Experimental results

In the laboratory, Pr2Fe14B (4.2 K) shows a saturation moment per atom of 2.21 μB.

According to lab measurements, YCo12B6 (R-3m, SrNi12B6 type, 77 K) has a saturation moment per atom of 0.289 μB.

According to lab measurements, Mg1.4Fe1.2Sn0.4O4 (Fd-3m, spinel, slowly cooled) has a saturation moment per atom of 0.13 μB.

According to lab measurements, Co2MnGe (Fm-3m, L2_1) has a saturation moment per atom of 1.28 μB.

In the laboratory, TmAl2 (Fd-3m, C15) shows a saturation moment per atom of 1.56 μB.

According to lab measurements, Ni (saturation, extrapolated to 0 K, 0 K) has a saturation moment per atom of 0.606 μB.

According to lab measurements, Co2MnAl (film, Heusler, epitaxial film, low temperature) has a saturation moment per atom of 1.05 μB.

In the laboratory, Co2NbGa (at 4.2 or 5 K) shows a saturation moment per atom of 0.347 μB.

In the laboratory, Co (Fm-3m, fcc, spin part only, orbital contribution subtracted, 0 K) shows a saturation moment per atom of 1.6 μB.

According to lab measurements, MgFe2O4 (Fd-3m, spinel, depends on quenching temperature) has a saturation moment per atom of 0.196 μB.

In the laboratory, Pr2Fe6Co8BH3.6 (powder, extrapolated to 1/H = 0, 295 K) shows a saturation moment per atom of 1.28 μB.

According to lab measurements, SmNi4B (5 K) has a saturation moment per atom of 0.025 μB.